## (Co(NH3)5NO2)(NO3)2 (298.15 K)
Measured results
formation enthalpy: -1089 kJ/mol

## Na2S (cubic, 298 K)
Measured results
formation enthalpy: -366.1 kJ/mol

## MgH2 (298.15 K)
Measured results
formation enthalpy: -75.3 kJ/mol

## Ni(NH3)6I2 (cubic, 298 K)
Measured results
formation enthalpy: -789 kJ/mol

## CrS (monoclinic, 298 K)
Measured results
formation enthalpy: -155.6 kJ/mol

## Hg2Li
Measured results
formation enthalpy: -104.4 kJ/mol

## KN(NO2)2
Measured results
formation enthalpy: -264.18 kJ/mol

## Ca(NO3)2(H2O)2 (298 K)
Measured results
formation enthalpy: -1539 kJ/mol

## CaSeO4 (powder, 298 K)
Measured results
formation enthalpy: -1112.1 kJ/mol

## CrO3
Measured results
formation enthalpy: -583.2 kJ/mol

## CsCl (298 K)
Measured results
formation enthalpy: -442.7 kJ/mol

## CdF2 (298 K)
Measured results
formation enthalpy: -698.7 kJ/mol